composition, source, second-harmonic coefficient [pm/V]
"CdHg(SCN)4 (at 1064 nm, d31, absolute value, relative to LiIO3 d33)", measured, 6
"GaP (F-43m, at 1058 nm, zincblende, d14)", measured, 71.8